{"formula": "CdSe (derived from conduction offset and gaps, with ZnTe, ZnTe's edge is higher)", "source": "experimental", "size of the valence band offset [eV]": 0.7}
{"formula": "HfO2 (film, on H-terminated p-Si(100), with Si, Si's edge is higher)", "source": "experimental", "size of the valence band offset [eV]": 2.2}
{"formula": "GaN (film, GaN grown on InN, c-plane sapphire substrate, with InN, InN's edge is higher)", "source": "experimental", "size of the valence band offset [eV]": 0.59}
{"formula": "Si (strained alloy on Si(001), with Si0.52Ge0.48)", "source": "experimental", "size of the valence band offset [eV]": 0.36}
{"formula": "Ga2O3 (amorphous In2O3 by ALD, with In2O3)", "source": "experimental", "size of the valence band offset [eV]": 0.79}
{"formula": "Al2O3 (ALD Al2O3, with GaN, GaN's edge is higher)", "source": "experimental", "size of the valence band offset [eV]": 1.2}
{"formula": "ZnO (with ZnSe, ZnSe's edge is higher)", "source": "experimental", "size of the valence band offset [eV]": 0.9}
{"formula": "Al2O3 (film, with In0.53Ga0.47As, In0.53Ga0.47As's edge is higher)", "source": "experimental", "size of the valence band offset [eV]": 4}